Laboratory data

formula & method & Frenkel pair formation energy [kJ/mol] \\
\hline
AgCl (for Ag) & experiment & 139 \\
AgCl (approximate, for Ag) & experiment & 155 \\
AgCl (enthalpy, cation Frenkel pair, for Ag) & experiment & 140 \\
AgCl (for Ag) & experiment & 130 \\